As measured, Eu2WO6 is found to have a monoclinic angle β of 110.65 °. S (β (monoclinic), phase stable above 95.5 C) was studied experimentally, and its monoclinic angle β equals 96.7 °. Ca0.35Mn0.17Mg4.05Fe2.50Si7.9Al0.1O22(OH)2 (C-cummingtonite) was studied experimentally, and its monoclinic angle β equals 102.11 °. AmCl3(H2O)6 was studied experimentally, and its monoclinic angle β equals 93.62 °. As measured, Eu2Ge2Se5 (powder, monoclinic) is found to have a monoclinic angle β of 93.67 °. As measured, YbO(OH) (powder, monoclinic) is found to have a monoclinic angle β of 109.3 °. (NPF2)4 (monoclinic, high-temperature form) was studied experimentally, and its monoclinic angle β equals 111.1 °. As measured, ZnSO4(H2O)7 (zinc-melanterite) is found to have a monoclinic angle β of 105.3 °.